Laboratory data

In the laboratory, ZnTe (film, 2.4e+13 carriers per cm³, zincblende, p-type, polycrystalline, 1 at.% Cu, annealed at 250 C, Hall, 298 K) shows a hole mobility of 6.9 cm²/(V s).